Values from experiment

According to lab measurements, Ag (at 775 nm) has an extinction coefficient of 4.846. In the laboratory, Cu (film, at 500 nm, evaporated) shows an extinction coefficient of 2.42. According to lab measurements, Ni (at 20000 nm) has an extinction coefficient of 64.4. In the laboratory, Pt (at 589 nm, 300 K) shows an extinction coefficient of 3.92. In the laboratory, Pd2Si (at 619.9 nm, hexagonal, along c) shows an extinction coefficient of 3.173. In the laboratory, As10Ge30S60 (amorphous, film, at 632.8 nm, after halogen lamp exposure) shows an extinction coefficient of 0.001. According to lab measurements, In (at 700 nm) has an extinction coefficient of 5.75. According to lab measurements, WSi2 (I4/mmm, at 400 nm, C11b, in the basal plane) has an extinction coefficient of 2.817. According to lab measurements, InSb (at 1060 nm, 298 K) has an extinction coefficient of 0.3. In the laboratory, GaAs (at 676.6 nm) shows an extinction coefficient of 0.16. According to lab measurements, GaAs (at 625 nm) has an extinction coefficient of 0.2. In the laboratory, Os (polycrystal, at 1240 nm) shows an extinction coefficient of 4.41. In the laboratory, VO2 (P42/mnm, film, at 1500 nm, rutile, metallic phase, CVD at 525 °C, 0.6 L/min O2, 338 K) shows an extinction coefficient of 2.017. According to lab measurements, TiO2 (film, at 640 nm, ALD film, 60 nm thick, 298 K) has an extinction coefficient of 0.001555. According to lab measurements, Ir (at 488 nm) has an extinction coefficient of 3.93. In the laboratory, Pt (at 459.2 nm) shows an extinction coefficient of 3.2. In the laboratory, NaCl (at 155 nm) shows an extinction coefficient of 1.1. In the laboratory, GaAs (at 60000 nm) shows an extinction coefficient of 0.00692. According to lab measurements, LiNbO3 (at 3e+06 nm, in the basal plane) has an extinction coefficient of 0.04. According to lab measurements, K (at 546 nm, bulk, measured behind glass) has an extinction coefficient of 1.29. According to lab measurements, Co (at 12398 nm, in the basal plane) has an extinction coefficient of 32.36. According to lab measurements, Ni (film, at 301 nm) has an extinction coefficient of 2.18. According to lab measurements, Ag (film, at 1500 nm, chemically deposited, 298 K) has an extinction coefficient of 10.7. According to lab measurements, AlN (film, at 488 nm) has an extinction coefficient of 0.0012.